Values from experiment

In2O3 (cubic, body-centred) | measured | unit cell a = 10.12 Å
Pr2(SO4)3 | measured | unit cell a = 21.71 Å, b = 6.94 Å, c = 6.72 Å